Experimental results

ZnO (P63mc, film, wurtzite, sol-gel, solution 1, preheated 250 C, annealed 600 C, optical transmittance) by measurement -> optical gap 3.31 eV
LiNbO3 (absorption edge, E parallel to c, polarised optical absorption, along c) by measurement -> optical gap 3.83 eV
Cu2O (conventional value) by measurement -> optical gap 2.1 eV
Si (amorphous, film, hydrogenated, optical absorption) by measurement -> optical gap 1.72 eV
Cs3Bi2I6Cl3 by measurement -> optical gap 2.07 eV
InN (film, approximate absorption edge, n-type films) by measurement -> optical gap 0.65 eV
NaLa0.95Eu0.05(WO4)2 (powder, scheelite type, UV-vis absorption) by measurement -> optical gap 3.94 eV
ZnO (film, direct, E perpendicular to c, strained A-plane layer on sapphire grown at 650 C, polarized optical absorption, in the basal plane) by measurement -> optical gap 3.32 eV
InSb (F-43m, zincblende, 300 K) by measurement -> optical gap 0.16 eV
Dy2S3 (I-43d, Th3P4 type, approximate absorption edge, composition near Dy2S3) by measurement -> optical gap 3.0 eV
CuIn0.76Ga0.24Se2 (film) by measurement -> optical gap 1.16 eV
ZnO (film, hexagonal, Al-doped, 7 at.% Al in spray solution, microrod film, optical transmittance) by measurement -> optical gap 3.26 eV
Sn2S3 (film, orthorhombic, direct, chemical bath deposited) by measurement -> optical gap 1.2 eV
TiO2 (I41/amd, film, anatase, PLD film on α-Al2O3 (0001)) by measurement -> optical gap 3.22 eV
Si0.82H0.18 (amorphous, film, hydrogenated a-Si, as-deposited, before implantation, optical absorption) by measurement -> optical gap 1.83 eV
AlN (P63mc, wurtzite, absorption edge kink, E parallel to c, possibly excitonic, optical absorption, along c, 298 K) by measurement -> optical gap 5.74 eV
Ba0.5Sr0.5TiO3 (film, spin-coated at 8000 rpm on Si(100), annealed 850 C, reflectance Tauc plot) by measurement -> optical gap 3.2 eV
LiSrBO3 (powder, sol-gel phosphor host, Gd-doped samples studied, diffuse reflectance) by measurement -> optical gap 5.81 eV
Cu29.66Zn9.88Sn11.60Mg2.39S10.23Se36.24 (I-4, film, kesterite, composition from EDS, UV-vis-NIR absorption) by measurement -> optical gap 1.06 eV
CuSbS2 (film, optical absorption) by measurement -> optical gap 1.55 eV
Cs0.68Ti1.83O4 (layered titanate, undoped) by measurement -> optical gap 3.62 eV
As2S3 (P21/c, orpiment, approximate value) by measurement -> optical gap 2.7 eV
CsCuCl3 (film, perovskite, direct, UV-Vis Tauc plot) by measurement -> optical gap 2.2 eV
SiC (P63mc, 4H, PVT-grown, N-containing; direct-type Tauc exponent, transmittance, 298 K) by measurement -> optical gap 3.29 eV